Experimental results

- In0.74Ga0.26As0.56P0.44 (direct): band gap (experimental) 1.0 eV
- BiOCl (P4/nmm, matlockite (PbFCl) type): band gap (experimental) 3.2 eV
- ZnGa2Te4 (I-4, defect chalcopyrite, structure uncertain, 298 K): band gap (experimental) 1.4 eV
- Se (hexagonal (grey, metallic), 300 K): band gap (experimental) 1.8 eV
- PtSb2 (Pa-3, pyrite): band gap (experimental) 0.1 eV
- SnO2 (film, corrected for band filling, optical absorption edge): band gap (experimental) 3.5 eV
- Ga0.496In0.504P (film, direct, partially ordered, uncorrected PL peak energy, photoluminescence peak, 298 K): band gap (experimental) 1.8 eV
- GaP (from donor binding energy plus optical threshold, 4.2 K): band gap (experimental) 2.4 eV